Experimental results

Experiment gives Li2SO4(H2O)1 (monoclinic, 298 K) a piezoelectric coefficient d21 of 3.87 pC/N.